Values from experiment

formula & method & elastic constant C66 [GPa] \\
\hline
Mg & experiment & 19 \\
TeO2 (P41212, paratellurite) & experiment & 66 \\
U & experiment & 74 \\
PbMoO4 & experiment & 35 \\
LiNbO3 (constant field, dependent constant (c11-c12)/2) & experiment & 75 \\
BaSO4 (barite, 298 K) & experiment & 27 \\
Zr (P63/mmc, α, 73 K) & experiment & 43 \\
SiO2 (β-quartz) & experiment & 50 \\